Values from experiment

FeCl2 (298 K) was studied experimentally, and its standard entropy equals 29 cal/(mol K).
As measured, AgI (iodyrite, 298.15 K) is found to have a standard entropy of 28 cal/(mol K).